| composition | bond length [Å], experimental |
|---|---|
| RbCaF3 (perovskite, for Rb-F) | 3.14 |
| Ca3(PO4)2 (β, grand mean over phosphate tetrahedra, for P-O) | 1.532 |
| AmCl3(H2O)6 (shortest of three Am-O distances, for Am-O) | 2.44 |
| Rb1.66Cs1.34TbSi5.43Ge0.57O15(H2O) (Pbam, average over Tb1 octahedron, for Tb-O, 293 K) | 2.287 |
| Na3(PO2NH)3(H2O)4 (P21/c, for P-N) | 1.68 |
| BiMnO3 (C2, powder, monoclinic perovskite, shortest Mn-O bond, Mn2-O5, for Mn-O, 20 K) | 1.82 |
| Y3Fe5O12 (Ia-3d, garnet, octahedral Fe site, for Fe-O) | 2.017 |
| Na2O (Fm-3m, antifluorite, for Na-O) | 2.4 |